The valence and conduction bands of yttrium titanium oxysulfide are separated by 1.9 eV.

YRuB2 is a metallic conductor, and has no band gap.